SiO2 (P42/mnm, polycrystal, stishovite, 298 K) by measurement -> longitudinal speed of sound 11.78 km/s
NaBrO3 (along [111], 298 K) by measurement -> longitudinal speed of sound 3.87 km/s
LiF (Fm-3m, rock salt, adiabatic, Hill average from single-crystal constants, 295 K) by measurement -> longitudinal speed of sound 7.144 km/s
KCl (isotropic average from single-crystal constants, 500 K) by measurement -> longitudinal speed of sound 3.75 km/s
SrCl2 (Fm-3m, fluorite, isotropic Hill average from single-crystal constants, 298 K) by measurement -> longitudinal speed of sound 4.284 km/s
Fe3O4 (Fd-3m, magnetite, along theta=55 deg, phi=45 deg) by measurement -> longitudinal speed of sound 7.46 km/s
MgO (extrapolated to zero pressure from 20-40 kbar, along [110], 298 K) by measurement -> longitudinal speed of sound 9.934 km/s
Ho by measurement -> longitudinal speed of sound 3.21 km/s
ZnO by measurement -> longitudinal speed of sound 5.96 km/s
SrSO4 (celestite, isotropic polycrystal average) by measurement -> longitudinal speed of sound 5.02 km/s
Se (amorphous) by measurement -> longitudinal speed of sound 1.83 km/s
CaMg(CO3)2 (trigonal, Hill average of single-crystal stiffnesses, 298 K) by measurement -> longitudinal speed of sound 7.372 km/s
KAlSi3O8 (orthoclase) by measurement -> longitudinal speed of sound 5.68 km/s
Cd (plate (bulk) velocity) by measurement -> longitudinal speed of sound 2.78 km/s
Fe2.43Mg0.42Ca0.12Mn0.03Al2Si3O12 (Ia-3d, polycrystal, garnet, Hill average from single-crystal data) by measurement -> longitudinal speed of sound 8.52 km/s
Ag3AsS3 (proustite, along c, 293 K) by measurement -> longitudinal speed of sound 2.6 km/s
KCl0.618Br0.382 (Fm-3m, rock salt, Hill average from single-crystal constants, 298 K) by measurement -> longitudinal speed of sound 3.522 km/s
LiNbO3 (along [11-20]) by measurement -> longitudinal speed of sound 6.57 km/s
Si3N4 (ceramic, average over several tests) by measurement -> longitudinal speed of sound 10.9 km/s
Y by measurement -> longitudinal speed of sound 4.38 km/s
GaAs (along [100]) by measurement -> longitudinal speed of sound 4.73 km/s
Re (298 K) by measurement -> longitudinal speed of sound 5.36 km/s
BaTiO3 (tetragonal, along c, 293 K) by measurement -> longitudinal speed of sound 5.5 km/s
Zn (polycrystal, textured drawn bar, 30 deg from bar axis) by measurement -> longitudinal speed of sound 3.98 km/s
NaAlSi2O6 (jadeite, average over directions, extrapolated from high pressure to atmospheric, natural crystal) by measurement -> longitudinal speed of sound 8.5 km/s
Mg0.85Fe0.15SiO3 (orthopyroxene, along [100]) by measurement -> longitudinal speed of sound 8.303 km/s
KI (Fm-3m, rock salt, Hill average of single-crystal constants, 295 K) by measurement -> longitudinal speed of sound 2.536 km/s
Ir (298 K) by measurement -> longitudinal speed of sound 5.38 km/s
(Fe0.85Mn0.15)3Al2Si3O12 (Ia-3d, garnet, Hill average from single-crystal constants, 298 K) by measurement -> longitudinal speed of sound 8.466 km/s
MgO (periclase, isotropic average from elastic moduli, 298 K) by measurement -> longitudinal speed of sound 9.68 km/s
Mo (polycrystal) by measurement -> longitudinal speed of sound 6.44 km/s
Mg1.86Fe0.14SiO4 (olivine, along [011]) by measurement -> longitudinal speed of sound 7.976 km/s